{"formula": "Eu3S4", "source": "measured", "magnetic order": "ferromagnetic"}
{"formula": "Au2Mn (in low fields)", "source": "measured", "magnetic order": "antiferromagnetic"}
{"formula": "LuFeO3 (orthorhombic distorted perovskite, Fe spins slightly canted, weak ferromagnetism)", "source": "measured", "magnetic order": "antiferromagnetic"}
{"formula": "NdBa2Cu3O6.5 (rare-earth moment ordering)", "source": "measured", "magnetic order": "antiferromagnetic"}
{"formula": "Pr0.6Ca0.4MnO3", "source": "measured", "magnetic order": "antiferromagnetic"}
{"formula": "Ni50Mn45Ga5", "source": "measured", "magnetic order": "antiferromagnetic"}
{"formula": "BiFeO3 (weak magnetism from canted Fe moments)", "source": "measured", "magnetic order": "antiferromagnetic"}
{"formula": "ZnCr2Se4 (Fd-3m, spinel, helical spin structure)", "source": "measured", "magnetic order": "antiferromagnetic"}